SrCdSiS4 is a wide-gap material. Its band gap is approximately 3.61 eV.

Bi12SiO20 is a wide-gap material with a band gap of approximately 3.25 eV.

FeSi (E_g = 0.06 eV) is a narrow-gap material.

Mn15Si26 has a 0.7 eV band gap.